Measured properties

[measured] Mg (hcp, approximate near-constant value over range, 300 to 700 K): volume thermal expansion coefficient = 75 10⁻⁶/K
[measured] Zn (600 K): volume thermal expansion coefficient = 102.6 10⁻⁶/K
[measured] B12As2 (powder, rhombohedral, 298 to 1123 K): volume thermal expansion coefficient = 15 10⁻⁶/K
[measured] Ca3Fe2(SiO4)3 (garnet, 1073 K): volume thermal expansion coefficient = 29 10⁻⁶/K